Values from experiment

composition, source, diffusion prefactor D0 [cm²/s]
"Co (with ferromagnetic Q(1+0.109s^2), for C, 976 to 1673 K)", measured, 0.076